Measured properties

Researchers measured Ag (given as conductivity, 298 K) and found that its resistivity is 1.59 μΩ cm.
When PrSi2 (tetragonal) is measured, the resistivity is 202 μΩ cm.
Researchers measured Au (electrical conductivity) and found that its resistivity is 2.2 μΩ cm.
Researchers measured Bi2Sr2CaCu2O8 (Bi-2212, annealed at 745 C in 0.3 mbar O2, 100 K) and found that its resistivity is 189 μΩ cm.
When Fe (ideally pure element, intrinsic part, 200 K) is measured, the resistivity is 5.3 μΩ cm.
Researchers measured Ga (along c, 298 K) and found that its resistivity is 55.5 μΩ cm.
Researchers measured Pb (commercial purity, chemical lead, 298 K) and found that its resistivity is 21 μΩ cm.
Researchers measured Ag (electrolytic silver, 90 K) and found that its resistivity is 0.39 μΩ cm.